| compound | volume thermal expansion coefficient [10⁻⁶/K], measured |
|---|---|
| CaWO4 (I41/a, powder, scheelite, 298 to 1273 K) | 47.5 |
| Na (293 to 368 K) | 226 |
| BeO (bromellite, 298 K) | 17.7 |
| C60O (Pa-3, simple cubic, average below the 278 K transition) | 73 |
| K2SO4 (293 K) | 107.54 |
| MgAl2O4 (Fd-3m, spinel, at about the Debye temperature) | 21 |
| FeCl3 (R-3, 195 to 290 K) | 50 |
| Sn (β (white tin, tetragonal), 273 K) | 59.8 |
| CaO (from fit to measured volumes, 298 K) | 41.9 |
| CdF2 (mean over range, 293 to 423 K) | 80 |
| SO3 (Pna21, γ (ice-like), 83 to 195 K) | 280 |
| W (273 to 373 K) | 13 |
| AlCl3 (293 to 423 K) | 60 |
| Fe2SiO4 (olivine, 673 K) | 30 |
| FeS (P63/mmc, FeS V (NiAs-type), high-pressure possibly low-spin form, from equation-of-state fit, extrapolated to zero pressure) | 104.2 |
| Kr (solid, 70 K) | 987 |
| AgCl | 99 |
| K2CO3 (90 to 195 K) | 90 |
| Mg3Al2Si3O12 (Ia-3d, pyrope, from equation of state, 298 K) | 24.65 |
| Na (293 K) | 213.64 |
| TeO2 (tetragonal) | 46.6 |
| C (Fd-3m, diamond, 298 K) | 3.5 |
| CsCl (mean over range, 303 to 348 K) | 149 |
| Sb (rhombohedral, from measured linear coefficients, 293 to 303 K) | 31.48 |